Values from experiment

formula & method & heat of fusion [kJ/mol] \\
\hline
Ca & experiment & 8.53 \\
Al2O3 (R-3c, corundum) & experiment & 111.4 \\
TiCl4 & experiment & 9.37 \\
Mg2Pb & experiment & 38.91 \\
KSCN & experiment & 12.84 \\
H2O (ice) & experiment & 6.09 \\
CaO & experiment & 80 \\
O2 (solid) & experiment & 0.4 \\
Ga & experiment & 5.61 \\
NaCl & experiment & 27.2 \\
S (monoclinic) & experiment & 1.715 \\
CsNbCl6 & experiment & 15.7 \\
BeO & experiment & 80.81 \\
CaH2 (β) & experiment & 22 \\
AuSn & experiment & 25.6 \\
Yb & experiment & 7.531 \\
MgF2 & experiment & 58.8 \\
MgSiO3 & experiment & 75.2 \\
Pb2SiO4 & experiment & 51.04 \\
NbCl5 (monoclinic) & experiment & 33.9 \\
CrCl2 (orthorhombic) & experiment & 32.22 \\
FeS & experiment & 32 \\
Ni3S2 & experiment & 19.74 \\
Li2SiO3 (orthorhombic) & experiment & 30.12 \\